Values from experiment

| formula | band gap [eV], lab-measured |
|---|---|
| Li2Ga2GeS6 (orthorhombic, 80 K) | 3.7 |
| FeSi (cubic, approximate, below 100 K; gap closes at higher temperature) | 0.1 |
| ZnO (direct, 0 K) | 3.4 |
| GaSb | 0.8 |
| CuWO4 | 2.3 |
| CuFeS2 (I-42d, chalcopyrite, 298 K) | 0.5 |
| C (Fd-3m, film, diamond, CVD diamond) | 5.5 |
| SiO2 (amorphous, film, approximate, electron photoemission) | 9.0 |
| Cs2CdSn3Se8 (orthorhombic) | 2.2 |
| Tl4GeS4 | 2.1 |
| GaAs (extrapolated to 0 K from fit to measurements, 0 K) | 1.5 |
| HfO2 (approximate, gate dielectric) | 5.6 |
| GaSb | 0.8 |
| Cd0.23Hg0.77Te (298 K) | 0.2 |
| CuPbAsS3 (orthorhombic) | 1.3 |
| ZnSe (direct) | 2.8 |
| Bi2S3 (direct, approximate) | 1.3 |
| SnSe (Pnma, orthorhombic) | 0.9 |
| Ga0.5In0.5Sb | 0.3 |
| SiC (F-43m, 3C (zinc blende), exciton energy gap, exciton binding energy not added, 4.2 K) | 2.4 |
| Y2O3 (cubic) | 6.0 |
| GaSb (0 K) | 0.8 |
| CdS (film, approximate, polycrystalline n-type layer) | 2.4 |
| HgI2 (P42/nmc, red tetragonal, 4.2 K) | 2.4 |
| Sr4Pb1.5Sb5O5Se8 (monoclinic) | 0.9 |
| Rb2CdP2Se6 (monoclinic) | 2.6 |
| GaN | 3.5 |
| Cu2ZnGeS4 (Pmn21, wurtz-stannite, indirect, E parallel to a, extrapolated to 0 K, polarised optical absorption, 0 K) | 2.1 |
| CsSnIBr2 (direct) | 1.6 |
| KBa2Ta3O10 ((100) layered perovskite) | 3.5 |
| SiC (F-43m, 3C, indirect, X1c-Γ15v, optical absorption) | 2.4 |
| CdTe (F-43m, zincblende, direct, low temperature, transmission and reflectivity) | 1.6 |